Experimental results

| formula | unit cell, lab-measured |
|---|---|
| Bi2Sr2CaCu2O8 (2212, measured cations Bi:Sr:Ca:Cu 33:30:15:29, oxygen content not determined) | c = 30.6 Å |
| Y (hexagonal) | a = 3.65 Å, c = 5.73 Å |
| LiFePO4 (olivine, Pmnb setting) | a = 6.01 Å, b = 10.32 Å, c = 4.69 Å |
| MnO2 (ramsdellite) | b = 9.32 Å |
| PbF2 (Fm-3m, β, fluorite type) | a = 5.93 Å |
| KSnS2 (R3m) | a = 3.67 Å, c = 25.61 Å |
| YRh2Ge2 (CeAl2Ga2 type) | a = 4.1 Å, c = 10.21 Å |
| SiAs | b = 3.71 Å |
| NbN (Bi) | a = 2.95 Å, c = 11.25 Å |
| Ca3Fe2(SiO4)3 (Ia-3d, garnet) | a = 12.04 Å |
| Bi2Sr2Ca2Cu3O10 (2223, orthorhombic subcell of modulated structure, 298 K) | a = 5.41 Å, b = 5.43 Å, c = 36.8 Å |
| ZnSe | a = 5.66 Å |